Measured properties

composition, source, unit cell
CaAlSiO4(OH) (vuagnatite), lab-measured, "a = 7.055 Å, b = 8.543 Å, c = 5.683 Å"